Experimental results

| formula | shear modulus [GPa], measured |
|---|---|
| Ag (approximate value) | 26 |